Measured properties

When ZrSe2 (film, 10-20 nm thick CVD sheets on sapphire, end member of alloy series) is measured, the band gap is 1.15 eV.